Measured properties

Task: give the experimental result for FeO(OH) (at 546 nm, lepidocrocite (γ), R2, higher-reflectance polarisation direction).
Answer: reflectance 18 %